Reported measurements

Si (for Si) by measurement -> diffusion prefactor D0 560 cm²/s